Experimental results

compound	thermal conductivity (experimental) [W/(m K)]
MoSi2 (I4/mmm, C11b)	59.03
C (Fd-3m, polycrystal, diamond, CVD wafer, approximate)	1400
Se (hexagonal, along a, 300 K)	1.3
UN (approximate value, 1273 K)	18